Values from experiment

| compound | melting point [°C], experimental |
|---|---|
| SeBrCl3 | 190 |
| Nd2S3 (melts with decomposition) | 2010 |
| B4C (congruent) | 2450 |
| Ca12Al14O33 (I-43d, cubic) | 1415 |
| P (molecular form) | 44.1 |
| PdPb2 | 454 |
| CuAgGeSe3 (small secondary phase present) | 558 |
| Bi12GeO20 | 930 |
| RhF6 (cubic) | 70 |
| UO2Cl2 (Pnma) | 578 |
| Nb2C | 2927 |
| NbAlO4 | 1510 |
| RbO2 (in 1 atm O2, without decomposition) | 540 |
| Ca10(PO4)6Cl2 (chlorapatite) | 1612 |
| SiF(NCO)3 | -29.2 |
| Al4SiO7 (mullite, incongruent, 77.2 wt% Al2O3) | 1890 |
| TaC (Fm-3m, B1 (rock salt)) | 3825 |
| As2O3 (octahedral, under pressure to prevent sublimation) | 275 |
| K1.25Pb3.5Bi7.25Se15 | 734 |
| CaAl2O4 | 1606 |
| UO2 | 2850 |
| CaAl12O19 (incongruent) | 1830 |
| SiF4 (sublimes below this at 1 atm) | -90 |
| NaBO2(H2O)4 (triclinic, incongruent, melts in its water of crystallization, approximate) | 54 |